Q: What longitudinal speed of sound has been measured for GeTe?
A: 3437 m/s.

Task: give the experimental result for Mg (P63/mmc, hcp, 293 K).
Answer: longitudinal speed of sound 5700 m/s